[measured] Bi0.48Na0.425K0.055Ba0.04TiO3 (ceramic, 001-textured 81%, Bi4Ti3O12 template): piezoelectric coefficient d33 = 314 pC/N
[measured] (K0.44Na0.52Li0.04)(Nb0.84Ta0.10Sb0.06)O3 (ceramic, non-textured): piezoelectric coefficient d33 = 300 pC/N
[measured] Pb0.93La0.07Zr0.65Ti0.35O3 (ceramic): piezoelectric coefficient d33 = 400 pC/N
[measured] CdS (6mm, 298 K): piezoelectric coefficient d33 = 10 pC/N
[measured] PbTi0.3724Zr0.5194V0.0882Cd0.01W0.01O3 (ceramic, poled): piezoelectric coefficient d33 = 185 pC/N
[measured] K0.455Na0.455Li0.05Ag0.04Nb0.95Ta0.05O3 (ceramic, perovskite, 298 K): piezoelectric coefficient d33 = 200 pC/N
[measured] K0.47Na0.53NbO3 ([001]C-poled): piezoelectric coefficient d33 = 250 pC/N